Measured properties

Task: give the experimental result for H3PO4.
Answer: melting point 40 °C

Q: What melting point has been measured for Ag6HgGeSe6 (polycrystal, γ, orthorhombic, congruent)?
A: 915 °C.

Task: give the experimental result for Nb2O5 (approximate).
Answer: melting point 1520 °C

Q: What melting point has been measured for Cu2Se (cubic, congruent, approximate)?
A: 1112 °C.

Q: What melting point has been measured for RbTiCl4?
A: 800 °C.

Task: give the experimental result for KZnF3.
Answer: melting point 870 °C

Task: give the experimental result for Ti3B4 (orthorhombic, incongruent, peritectic).
Answer: melting point 2200 °C

Task: give the experimental result for NbCl5.
Answer: melting point 204.7 °C

Task: give the experimental result for NbC (Fm-3m, B1 (rock salt)).
Answer: melting point 3613 °C

Task: give the experimental result for Na2Ti3O7.
Answer: melting point 1128 °C

Task: give the experimental result for Ba3BP3O12 (powder, congruent, Eu-doped).
Answer: melting point 1111 °C

Task: give the experimental result for CdSnS3 (incongruent; compound's existence disputed).
Answer: melting point 685 °C

Task: give the experimental result for Sb (grey).
Answer: melting point 630.5 °C

Q: What melting point has been measured for K2S5 (melts with decomposition)?
A: 211 °C.

Q: What melting point has been measured for WC (hexagonal, incongruent, to liquid and graphite)?
A: 2780 °C.

Task: give the experimental result for MnBr2(H2O)4 (incongruent, passes into monohydrate).
Answer: melting point 64.3 °C

Q: What melting point has been measured for CsClO3?
A: 342 °C.

Task: give the experimental result for Ta2C.
Answer: melting point 3300 °C

Q: What melting point has been measured for MnO (approximate)?
A: 1850 °C.

Task: give the experimental result for Zr2Rh (I4/mcm, CuAl2-type, incongruent (peritectic)).
Answer: melting point 1175 °C

Task: give the experimental result for MoC (melting or dissociation, not distinguished).
Answer: melting point 2700 °C

Q: What melting point has been measured for CaS (cubic)?
A: 2525 °C.

Q: What melting point has been measured for COSe?
A: -124.4 °C.

Q: What melting point has been measured for K2NdCl5 (incongruent)?
A: 590 °C.